Reported measurements

Ag3AsS3 (R3c, proustite, indirect, E parallel c, along c, 300 K) | experimental | band gap 2.01 eV
K3Ga3Ge6.17Sn0.83Se20 (monoclinic) | experimental | band gap 2.02 eV
AlN (P63mc, wurtzite, direct, assuming exciton binding energy of 75 meV, excitonic edge, 300 K) | experimental | band gap 6.28 eV
Ga2O3 (β, bulk sample, REELS) | experimental | band gap 4.6 eV
Gd2Ti2O7 (Fd-3m, cubic pyrochlore) | experimental | band gap 3.5 eV
InSe (R3m, γ, direct, 300 K) | experimental | band gap 1.26 eV
SiC (moissanite) | experimental | band gap 3.0 eV
InSe (hexagonal) | experimental | band gap 1.18 eV
AgInS2 (thermal gap, 300 K) | experimental | band gap 1.9 eV
SrS (Fm-3m, rock salt, indirect) | experimental | band gap 4.3 eV
TmTe | experimental | band gap 0.3 eV
NiO (Fm-3m, NaCl type) | experimental | band gap 4.0 eV
InP (direct) | experimental | band gap 1.4 eV
SnTe (direct, band order inverted at L, 4.2 K) | experimental | band gap 0.3 eV
AgInS2 (tetragonal chalcopyrite) | experimental | band gap 1.87 eV
Ba3.14Bi2.39Sn0.61S8 (orthorhombic) | experimental | band gap 1.4 eV